SiC by measurement -> density 3.215 g/cm³
BaCO3 (witherite, given as specific gravity) by measurement -> density 4.275 g/cm³
Ho (hexagonal, 298 K) by measurement -> density 8.78 g/cm³
Al6Si2O13 (ceramic, mullite, hot-pressed at 1630 C, very dense, few pores, trace glass phase) by measurement -> density 3.17 g/cm³